Values from experiment

Experiments find that Na2CrO4 has a melting point of 790 °C.
Experiment gives Cu6Sn5 (P63/mmc, NiAs type) a melting point of 415 °C.
Experiment gives SiCl4 a melting point of -68.8 °C.
Experiments find that Fe3C has a melting point of 1227 °C.
Experiment gives Sb (International Temperature Scale of 1948) a melting point of 630.5 °C.
Experiment gives N (solid) a melting point of -209.5 °C.
Experiment gives Ca (bcc) a melting point of 843 °C.
Experiments find that In has a melting point of 156.4 °C.
Experiment gives AlN (P63mc, film, wurtzite) a melting point of 2800 °C.
Experiments find that LiClO4(H2O)1 has a melting point of 149 °C.
Experiment gives RbPbF3 a melting point of 560 °C.
Experiment gives CrO3 a melting point of 197 °C.
Experiment gives Ga3K (incongruent, approximate) a melting point of 595 °C.
Experiment gives N2H5NO3 (solid) a melting point of 70.71 °C.
Experiments find that DyI2 (CdCl2 type) has a melting point of 659 °C.
Experiments find that TlI (β, cubic) has a melting point of 440 °C.
Experiments find that EuI2 has a melting point of 541 °C.
Experiments find that Te6Cl2O11 (incongruent) has a melting point of 580 °C.
Experiments find that AgI (alpha) has a melting point of 558 °C.
Experiments find that Ta (polycrystal, arc melted) has a melting point of 3000 °C.
Experiment gives CsF(HF)6 a melting point of -42.3 °C.
Experiments find that InP (F-43m, zincblende, under about 18 atm vapour pressure) has a melting point of 1068 °C.
Experiment gives Cu2HgSiSe4 (congruent) a melting point of 928 °C.
Experiment gives Cu (Fm-3m, fcc) a melting point of 1080 °C.
Experiment gives Ti(NO3)4 (decomposes on melting) a melting point of 58 °C.
Experiment gives PSBr3(H2O) a melting point of 35 °C.
Experiment gives F2 (solid) a melting point of -219.7 °C.
Experiments find that P2O5 (polymeric (P2O5)n) has a melting point of 562 °C.
Experiment gives F2 (solid) a melting point of -219.8 °C.
Experiments find that MoSi2 (β, hexagonal, congruent) has a melting point of 2020 °C.
Experiment gives AlAs a melting point of 1737 °C.
Experiment gives TiN (melting or dissociation, not distinguished) a melting point of 2950 °C.